CaSi2Al2O8 (at 589 nm, greatest principal value) | measured | refractive index 1.6
CdS (at 600 nm, hexagonal (6mm), in the basal plane) | measured | refractive index 2.5
Na3Mn(PO4)(CO3) (at 589 nm, sidorenkite) | measured | refractive index 1.6
CsI (at 550 nm, Tl-doped scintillator) | measured | refractive index 1.8
Y3Al5O12 (ceramic) | measured | refractive index 1.8
Be3Al2Si6O18 (at 480 nm, beryl, colourless, in the basal plane, 293 K) | measured | refractive index 1.6
CsBr (extrapolated to infinite wavelength, coordination number 8) | measured | refractive index 1.7
KBH4 | measured | refractive index 1.5
Ca3Al2(SiO4)3 (at 589 nm, grossular) | measured | refractive index 1.7
BaFe3(AsO4)2(OH)5(H2O) (at 589 nm, dussertite, Mapimi material, in the basal plane) | measured | refractive index 1.9
TiO2 (P42/mnm, at 589 nm, rutile, single value) | measured | refractive index 2.8
BaCl2 (at 580 nm, thin-film databook value) | measured | refractive index 1.7
Al7O3(BO3)(SiO4)3 (at 589 nm, dumortierite, middle principal value) | measured | refractive index 1.7
Na6MgB24O40(H2O)22 (P21/m, at 589 nm, rivadavite, least principal value) | measured | refractive index 1.5
ZrSiO4 (I41/amd, at 589 nm, zircon, in the basal plane) | measured | refractive index 1.9
BaSO4 (at 589 nm, orthorhombic) | measured | refractive index 1.6